Experimental results

By experiment, one obtains for NbNi2Sn (Fm-3m, powder, AlCu2Mn type) a unit cell of a = 6.162 Å.
Measurements on Ni3Ta (polycrystal, orthorhombic, phase within multiphase Ni-Al-Ta alloy, dissolves about 2-3 at.% Al) yield a unit cell of a = 5.068 Å.
Measurements on V2O3 (cubic cell, a = b = c) yield a unit cell of a = 9.393 Å.
Measurements on Mn2TiO4 (α, tetragonally distorted spinel, pseudocubic spinel cell) yield a unit cell of a = 8.726 Å, c = 8.567 Å.
Measurements on PdO (P42/mmc) yield a unit cell of a = 3.046 Å, c = 5.339 Å.
Measurements on Bi2MoO6 (bismuth layered perovskite, orthorhombic cell, 298 K) yield a unit cell of c = 16.24 Å.
By experiment, one obtains for SbI3 (R-3, DO5) a unit cell of a = 7.5 Å, c = 20.93 Å.
By experiment, one obtains for LaCrO3 (orthorhombic Pbnm) a unit cell of a = 5.48 Å, b = 5.507 Å, c = 7.758 Å.
By experiment, one obtains for SmB5O9 (I41/acd, α) a unit cell of a = 8.279 Å, c = 33.732 Å.
Measurements on PbIn2Se4 (orthorhombic) yield a unit cell of a = 23.68 Å, b = 15.76 Å, c = 23.86 Å.
By experiment, one obtains for Mo (Im-3m, bcc, high purity, 338 K) a unit cell of a = 3.148 Å.
By experiment, one obtains for Cr5Si3 (tI32) a unit cell of a = 9.19 Å.
Measurements on Ta2N (hexagonal) yield a unit cell of c = 4.96 Å.
Measurements on Be2AsO4(OH)(H2O)4 (bearsite) yield a unit cell of a = 7.235 Å, b = 12.686 Å, c = 8.655 Å.
Measurements on Na2ZrSi6O12(OH)6 (hydroterskite, natural crystal, Zr site partly Ti, Fe, Nb; Na-deficient) yield a unit cell of a = 13.956 Å, b = 14.894 Å, c = 7.441 Å.
By experiment, one obtains for CaHPO4(H2O)2 (H4_6 (gypsum type)) a unit cell of a = 10.5 Å, b = 15.2 Å, c = 6.3 Å.
By experiment, one obtains for CsTiOAsO4 a unit cell of a = 13.486 Å.
Measurements on NbC (fcc) yield a unit cell of a = 4.466 Å.
Measurements on Sm1.5Gd0.5Fe14Co3 (R-3m, powder, Th2Zn17 type, 298 K) yield a unit cell of a = 8.524 Å, c = 12.48 Å.
Measurements on LiVO3 (monoclinic) yield a unit cell of a = 9.542 Å, b = 8.406 Å, c = 5.874 Å.
By experiment, one obtains for NiP (NiP type, annealed at 880 C, multiphase sample) a unit cell of b = 4.885 Å.
Measurements on La (Im-3m, bcc, 1160 K) yield a unit cell of a = 4.256 Å.
By experiment, one obtains for Ca9BaCO3(PO4)6 a unit cell of a = 9.45 Å, c = 6.91 Å.
Measurements on Tl2CaBa2Cu2O8 (2122) yield a unit cell of c = 29.3 Å.